Reported measurements

CoCr2O4 (spinel) by measurement -> magnetic order ferrimagnetic